[measured] Ga (film, thin film): superconducting temperature = 7.2 K
[measured] V3Si: superconducting temperature = 17 K
[measured] La (α): superconducting temperature = 5.1 K
[measured] Al3Nb (I4/mmm, tI8 (Al3Ti type)): superconducting temperature = 0.64 K
[measured] V: superconducting temperature = 5.3 K
[measured] Nb0.139Mo0.323Ru0.347Rh0.091Pd0.100 (hcp): superconducting temperature = 6.2 K
[measured] ThSi2 (β): superconducting temperature = 2.4 K
[measured] (CaFeAs)10Pt4As8 (P-1, 10-4-8 type, maximum Tc): superconducting temperature = 35 K
[measured] Ti86Nb10Fe4 (as-quenched from 900 C, read from plot): superconducting temperature = 4.2 K
[measured] PbMo6S8 (Chevrel, unirradiated): superconducting temperature = 13 K
[measured] Nb0.955Co0.045: superconducting temperature = 7 K
[measured] Zr (P63/mmc, α (hcp)): superconducting temperature = 0.73 K
[measured] Hg (solid, approximate, resistance drops to zero): superconducting temperature = 4.2 K
[measured] V3Si (zero-disorder value): superconducting temperature = 16 K
[measured] HgBa2Ca4Cu5O12 (P4/mmm, Hg-1245, tetragonal): superconducting temperature = 110 K
[measured] SnMo6Se8 (Chevrel phase): superconducting temperature = 6.8 K